Values from experiment

## AlSb (F-43m, sphalerite, 298 K)
Lab-measured results
band gap: 1.7 eV

## ZnSiAs2 (298 K)
Lab-measured results
band gap: 1.7 eV

## CdSe (film, direct, vapor transport deposited film, photoluminescence)
Lab-measured results
band gap: 1.72 eV

## CuInSe2 (I-42d, film, chalcopyrite, direct, depends on grain size, absorption, 300 K)
Lab-measured results
band gap: 1.0 eV

## C (Fd-3m, diamond, indirect)
Lab-measured results
band gap: 5.33 eV

## GaAs (direct, rather impure samples, excitons neglected, optical absorption)
Lab-measured results
band gap: 1.39 eV

## Al0.35Ga0.65As (298 K)
Lab-measured results
band gap: 1.89 eV

## Si (polycrystal, low-temperature polysilicon film)
Lab-measured results
band gap: 1.1 eV

## Li2PbSiS4 (tetragonal)
Lab-measured results
band gap: 2.51 eV

## GeSe (orthorhombic)
Lab-measured results
band gap: 1.16 eV

## CuI
Lab-measured results
band gap: 3.1 eV

## PbTe (approximate)
Lab-measured results
band gap: 0.29 eV

## Si (indirect, 300 K)
Lab-measured results
band gap: 1.12 eV

## ZnO (direct)
Lab-measured results
band gap: 3.37 eV

## CdSiAs2
Lab-measured results
band gap: 1.52 eV

## B12As2
Lab-measured results
band gap: 3.2 eV

## BiCuSeO (approximate value)
Lab-measured results
band gap: 0.8 eV

## ZnS
Lab-measured results
band gap: 3.61 eV

## CdS (film, approximate, n-doped polycrystalline layer)
Lab-measured results
band gap: 2.4 eV

## PbBi2Nb2O9 (Aurivillius, undoped, single-phase)
Lab-measured results
band gap: 2.88 eV

## AlN (direct)
Lab-measured results
band gap: 6.28 eV

## Bi12GeO20
Lab-measured results
band gap: 3.2 eV

## AlN (P63mc, wurtzite, direct, 300 K)
Lab-measured results
band gap: 6.01 eV

## PbTe (300 K)
Lab-measured results
band gap: 0.31 eV